Researchers measured AgO (298 K) and found that its standard entropy is 13.81 cal/(mol K).

Researchers measured VO (Fm-3m, rock-salt, 298.15 K) and found that its standard entropy is 10.2 cal/(mol K).

Researchers measured BaF2 and found that its standard entropy is 23.3 cal/(mol K).

Researchers measured EuC2 (298 K) and found that its standard entropy is 24 cal/(mol K).

Researchers measured Bi2S3 (298 K) and found that its standard entropy is 47.9 cal/(mol K).

When FeSi2.33 (α, 298 K) is measured, the standard entropy is 16.6 cal/(mol K).

Researchers measured PrO2 (298 K) and found that its standard entropy is 19.1 cal/(mol K).

When WS2 (298 K) is measured, the standard entropy is 15.5 cal/(mol K).

When Co(OH)2 (298 K) is measured, the standard entropy is 19 cal/(mol K).

When PbCO3 (BaCO3 type, 298 K) is measured, the standard entropy is 31.3 cal/(mol K).

Researchers measured Mn (γ, 298 K) and found that its standard entropy is 7.75 cal/(mol K).

When Tm (298.15 K) is measured, the standard entropy is 17.69 cal/(mol K).

When FeSi2 (298 K) is measured, the standard entropy is 13.3 cal/(mol K).

When HgO (hexagonal, 298 K) is measured, the standard entropy is 17.6 cal/(mol K).

When ScCl3 (R-3, BiI3 type, 298 K) is measured, the standard entropy is 29 cal/(mol K).

When BaCl2(H2O)1 (298 K) is measured, the standard entropy is 40 cal/(mol K).